InP | lab-measured | static permittivity 12.38
Mg4Ta2O9 (ceramic, microwave ceramic, sintered at 1450 C) | lab-measured | static permittivity 11.5
BeO | lab-measured | static permittivity 7.16
Ba0.4Sr0.6TiO3 (film, at 1 MHz, as-deposited on LaAlO3, 300 K) | lab-measured | static permittivity 2960
Ca2Ti2O6 (Fd-3m, film, pyrochlore, approximate, roughly constant up to 700 K, 298 K) | lab-measured | static permittivity 100
La2CoTiO6 (ceramic, microwave frequency) | lab-measured | static permittivity 25
BN (cubic, 300 K) | lab-measured | static permittivity 7.1
CdS (along c) | lab-measured | static permittivity 9.53